Reported measurements

Researchers measured AlSb (zincblende, indirect, 298 K) and found that its band gap is 1.58 eV.

When PbSe (Fm-3m, halite, 300 K) is measured, the band gap is 0.27 eV.

Researchers measured Cs3Sb (approximate value) and found that its band gap is 1.6 eV.

Researchers measured KTaO3 and found that its band gap is 3.8 eV.

When AlP (cubic, indirect (X), fit extrapolated to 0 K, 0 K) is measured, the band gap is 2.49 eV.

When BaTaO2N (perovskite) is measured, the band gap is 1.8 eV.

Researchers measured ZnO and found that its band gap is 3.44 eV.

Researchers measured Si3N4 (amorphous, approximate value) and found that its band gap is 5.0 eV.

Researchers measured SrTiO3 (0 K) and found that its band gap is 3.4 eV.

When SiC (hexagonal, indirect, 0 K) is measured, the band gap is 3.0 eV.

Researchers measured AlP (indirect, 0 K) and found that its band gap is 2.5 eV.

Researchers measured AgCrO2 (delafossite) and found that its band gap is 1.68 eV.